Measured properties

| compound | density [g/cm³], experimental |
|---|---|
| Cr23C6 (cubic) | 6.95 |
| Cs2MoO4 (orthorhombic, 298 K) | 4.38 |